Measured properties

Ag3Co2SbO6 | measured | magnetic order antiferromagnetic
CsNiCl3 (antiferromagnetic along c, spiral in basal plane) | measured | magnetic order antiferromagnetic
K2FeCl5(H2O) (deuterated (D2O in place of H2O)) | measured | magnetic order antiferromagnetic
Sm0.67Sr0.33CoO3 | measured | magnetic order ferromagnetic
Y0.94Gd1.07Yb0.57La0.42Al0.7Fe4.3O12 (Ia-3d, garnet) | measured | magnetic order ferrimagnetic
ErMn4Al8 | measured | magnetic order antiferromagnetic
ErCrO3 (Pnma, orthorhombic distorted perovskite, low temperature; weak ferromagnet above reorientation) | measured | magnetic order antiferromagnetic
Co2FeAl (Fm-3m, Heusler (L2_1)) | measured | magnetic order ferromagnetic
LuFeO3 (Pnma, canted, weak ferromagnetism) | measured | magnetic order antiferromagnetic
SmCu2Si2 | measured | magnetic order antiferromagnetic
RbFeCl3 (ferromagnetic chains along c, coupled antiferromagnetically; zero applied field) | measured | magnetic order antiferromagnetic
Mn0.25TaS2 (P63/mmc) | measured | magnetic order ferromagnetic
FePt (Fm-3m, fcc, atomically disordered) | measured | magnetic order ferromagnetic
YCo12B6 (R-3m, SrNi12B6 type) | measured | magnetic order ferromagnetic
CuCrO2 (R-3m, delafossite) | measured | magnetic order antiferromagnetic
TiFe0.55Co0.45 | measured | magnetic order ferromagnetic
MnS2 (Pa-3, pyrite, third kind ordering, low temperature) | measured | magnetic order antiferromagnetic
La0.65Ca0.3Ag0.05MnO3 (Pnma, polycrystal, orthorhombic perovskite) | measured | magnetic order ferromagnetic
Fe6W6C (Fd-3m, polycrystal, Ni6Mo6C type, inferred from bulk magnetic data) | measured | magnetic order antiferromagnetic
EuSe (AF-II phase, zero field; ferrimagnetic at 2 K, 1.7 K) | measured | magnetic order antiferromagnetic
MnO2 (pyrolusite) | measured | magnetic order antiferromagnetic
ErFeO3 | measured | magnetic order antiferromagnetic
Fe (film, nanocrystalline evaporated film) | measured | magnetic order ferromagnetic
LaVO3 (C-type) | measured | magnetic order antiferromagnetic
V3O5 (doped with 1 at.% 57Fe, 4.2 K) | measured | magnetic order antiferromagnetic
Rb2MnCl4 | measured | magnetic order antiferromagnetic
Fe9S10 (pyrrhotite) | measured | magnetic order antiferromagnetic
Y(Mn0.6Fe0.4)12 (I4/mmm) | measured | magnetic order antiferromagnetic
NdFeO3 (Pnma, weak ferromagnetic moment) | measured | magnetic order antiferromagnetic
Fe3O4 | measured | magnetic order ferrimagnetic
V0.642Ni0.358 (σ) | measured | magnetic order ferromagnetic
Nd0.67Sr0.33MnO3 (film, sublayers in superlattices with YBa2Cu3O7-d) | measured | magnetic order ferromagnetic